Ga2Se3 (Cc, to three-coordinate Se, for Ga-Se) by measurement -> bond length 2.364 Å
Mn5(SiO4)2(OH)2 (P21/c, alleghanyite, shortest Mn-O distance, Mn(2) site, for Mn-O) by measurement -> bond length 2.1 Å
PuFe2 (Fd-3m, Cu2Mg type, Pu-rich, for Pu-Fe) by measurement -> bond length 2.981 Å
Sr3Ir2O7 (orthorhombic Bbca, average apical bond, for Ir-O, along c) by measurement -> bond length 2.035 Å
BaSi2 (Pnma, orthorhombic, shortest Ba-Si distance, for Ba-Si) by measurement -> bond length 3.39 Å
SnSe (Fm-3m, NaCl type (B1), for Sn-Se) by measurement -> bond length 3.01 Å
KCl (solid compared with melt, probably near melting point, for K-Cl) by measurement -> bond length 3.26 Å
V2O3 (for V-O) by measurement -> bond length 2 Å
YBa2Cu3O6.99 (polycrystal, in-plane Cu(2)-O(2) distance, for Cu-O) by measurement -> bond length 1.929 Å
TlI3 (Pnma, shortest contact, for Tl-I, 300 K) by measurement -> bond length 3.544 Å
NaCuO2 (for Cu-O) by measurement -> bond length 1.85 Å
Fe2Mo6S8 (mean distance within Mo6 cluster, for Mo-Mo) by measurement -> bond length 2.71 Å